{"formula": "C (Fd-3m, diamond, type IIa, fundamental absorption edge)", "source": "measured", "optical gap [eV]": 5.5}
{"formula": "ZnO (P63mc, film, wurtzite, undoped, direct, sputtered on quartz, Tauc plot)", "source": "measured", "optical gap [eV]": 3.24}
{"formula": "B (average of crystal and film half-sensitivity wavelengths, photoconductivity spectral response, 298 K)", "source": "measured", "optical gap [eV]": 1.28}
{"formula": "Ba3(VO4)2 (rhombohedral, fundamental absorption boundary, optical absorption)", "source": "measured", "optical gap [eV]": 4.0}